SrPt₂
Bandgap: 0 eV

PtTh
Bandgap: 0 eV